Researchers measured Cu2HgSnS4 (tetragonal) and found that its unit cell is a = 5.566 Å.
When MgP4O11 is measured, the unit cell is b = 22.228 Å.
When Zn3As2 (P42/nbc, α', tetragonal, 475 K) is measured, the unit cell is a = 11.789 Å, c = 23.635 Å.
Researchers measured (BiS)1.11NbS2 (NbS2 (H) subcell of misfit layer compound) and found that its unit cell is a = 5.75 Å, b = 3.331 Å, c = 23 Å.
When Rb2TeCl6 (Fm-3m, powder, K2PtCl6 type, 298 K) is measured, the unit cell is a = 10.257 Å.
Researchers measured PbO (tetragonal (red, litharge)) and found that its unit cell is a = 3.972 Å.
When Mg1.14Fe0.86SiS4 (orthorhombic) is measured, the unit cell is a = 12.586 Å, b = 7.329 Å, c = 5.87 Å.
Researchers measured Al13Co4 (τ3-Al13Co4, primitive monoclinic, nanodomains intergrown with τ2 phase) and found that its unit cell is a = 64 Å, b = 8.1 Å, c = 52 Å.
When Cs2MnCl4(H2O)2 (triclinic cell, along c) is measured, the unit cell is c = 7.27 Å.
Researchers measured Bi2Mg3 (α hP5) and found that its unit cell is a = 4.68 Å.
When GeS2 (orthorhombic) is measured, the unit cell is a = 11.66 Å, b = 6.86 Å, c = 22.34 Å.
When KMg3Si3AlO10F2 (fluorphlogopite, synthetic, minor Na and OH) is measured, the unit cell is a = 5.308 Å, b = 9.183 Å, c = 10.139 Å.